Measured properties

Researchers measured Co(NH3)6(CrO4)Cl(H2O)3 (average, for Cr-O) and found that its bond length is 1.64 Å.
When Na2Pd(CN)4(H2O)3 (ion 2, C3-N3, uncorrected for thermal motion, for C-N) is measured, the bond length is 1.132 Å.
When Co (P63/mmc, hcp, for Co-Co) is measured, the bond length is 2.507 Å.
Researchers measured (H3O)2SO4 (C2/c, S(1)-O(4), for S-O, 83 K) and found that its bond length is 1.485 Å.
Researchers measured MnCO3 (rhodochrosite, for C-O) and found that its bond length is 1.287 Å.
When Cs2Zn(N3)4 (Pca21, for N-N) is measured, the bond length is 1.17 Å.
When TiS (P63/mmc, NiAs type, for Ti-S) is measured, the bond length is 2.49 Å.
Researchers measured Ce2Sb (minimum Ce-Ce spacing, for Ce-Ce) and found that its bond length is 3.22 Å.
When NaNH4SeO4(H2O)2 (II, Se(II)-O7, for Se-O, 148 K) is measured, the bond length is 1.629 Å.
Researchers measured In0.6Li1.2VO4 (Cmcm, orthorhombic, for V-O) and found that its bond length is 1.68 Å.
When Cd (P63/mmc, A3 (hcp), shorter of two near-neighbour distances, for Cd-Cd, 298 K) is measured, the bond length is 2.979 Å.
When Y0.6Pr0.4Ba2Cu3O7 (orthorhombic, Y-O(2) bond, shared Y/Pr site, for Y-O) is measured, the bond length is 2.4354 Å.
Researchers measured Co80P20 (amorphous, mean first-neighbour distance, for P-Co) and found that its bond length is 2.2 Å.
When ZnGeP2 (chalcopyrite, for Zn-P) is measured, the bond length is 2.378 Å.
Researchers measured NiAs2 (Pnnm, h, marcasite type, for As-As, 298 K) and found that its bond length is 2.464 Å.
When Cs2Te4O9 (I-42d, Te(1) site, shortest bond, for Te-O) is measured, the bond length is 1.86 Å.